Values from experiment

Researchers measured NpBe13 (Fm-3c, NaZn13 type, noncollinear) and found that its magnetic order is antiferromagnetic.

When NdRu4As12 (Im-3, filled skutterudite) is measured, the magnetic order is ferromagnetic.